## PtCu3 (cubic)
Experimental results
unit cell: a = 3.72 Å

## TlCl (Pm-3m, CsCl type, 298 K)
Experimental results
unit cell: a = 3.83 Å

## Ga (β)
Experimental results
unit cell: a = 2.77 Å, b = 8.05 Å, c = 3.33 Å

## KH2PO4 (H2_2 type)
Experimental results
unit cell: a = 7.45 Å, c = 6.98 Å

## ScH2 (cubic)
Experimental results
unit cell: a = 4.79 Å

## KCuO (KAgO type)
Experimental results
unit cell: a = 9.32 Å, c = 5.46 Å

## Y2O3 (powder, cubic, Eu3+-doped, bulk sample)
Experimental results
unit cell: a = 10.61 Å

## Ca0.89Gd0.11Bi4Ti4O15 (ceramic, orthorhombic A21am, 0.2 wt% MnCO3 added, 298 K)
Experimental results
unit cell: a = 5.43 Å, b = 5.41 Å, c = 40.74 Å

## Li1.7SnNbSe3
Experimental results
unit cell: c = 37.87 Å

## Sm2.88S4 (I-43d, Th3P4 type)
Experimental results
unit cell: a = 8.5 Å

## Bi2Se3 (R-3m)
Experimental results
unit cell: a = 4.14 Å

## C (P63/mmc, graphite)
Experimental results
unit cell: a = 2.46 Å, c = 6.71 Å

## Ni (Fm-3m, A1, 146.65 K)
Experimental results
unit cell: a = 3.52 Å

## K3Sb (P63/mmc, Na3As type)
Experimental results
unit cell: a = 6.04 Å, c = 10.72 Å

## Ta6Co16Si7 (Fm-3m, Mg6Cu16Si7 type)
Experimental results
unit cell: a = 11.2 Å

## Hg0.8Pb0.2Ba2Ca3Cu4O10
Experimental results
unit cell: a = 3.85 Å, c = 18.97 Å

## Er2PbS4 (orthorhombic)
Experimental results
unit cell: a = 7.86 Å, b = 28.52 Å, c = 11.99 Å

## Cs3MnCl5 (I4/mcm, Cs3CoCl5 type)
Experimental results
unit cell: a = 9.21 Å, c = 14.97 Å

## Nd4Si2O7N2
Experimental results
unit cell: a = 7.84 Å, b = 10.74 Å, c = 11.02 Å

## La0.7Sr0.3MnO3 (film, pseudocubic, in-plane, 1150 A film strained on (100) LaAlO3)
Experimental results
unit cell: a = 3.86 Å

## MnTe0.65Se0.35 (P63/mmc, NiAs type)
Experimental results
unit cell: a = 4.06 Å, c = 6.64 Å

## NbSe2 (P63/mmc, 2Ha-NbS2 type, 293 K)
Experimental results
unit cell: a = 3.44 Å, c = 12.54 Å

## MnAl3 (orthorhombic)
Experimental results
unit cell: b = 12.63 Å

## Ca12Al2Si18O51(H2O)18 (tacharanite)
Experimental results
unit cell: a = 17.07 Å, b = 3.65 Å, c = 27.9 Å

## BeNH4PO4 (P-421c)
Experimental results
unit cell: a = 12.8 Å, c = 9.65 Å

## Nb0.2Ti0.8 (orthorhombic, water-quenched)
Experimental results
unit cell: a = 3.13 Å, b = 4.87 Å, c = 4.64 Å

## NaWO3 (Pm-3m, cubic perovskite)
Experimental results
unit cell: a = 3.87 Å

## Cs6P6O18 (cubic)
Experimental results
unit cell: a = 25.16 Å

## Ti3Pt (Pm-3n, A15)
Experimental results
unit cell: a = 5.03 Å

## Sm3S4 (I-43d, Th3P4 type)
Experimental results
unit cell: a = 8.56 Å

## Ti5O9 (triclinic)
Experimental results
unit cell: a = 5.57 Å, b = 7.12 Å, c = 8.87 Å

## Mn3O4 (I41/amd, hausmannite (α, tetragonal distorted spinel), 298 K)
Experimental results
unit cell: a = 5.76 Å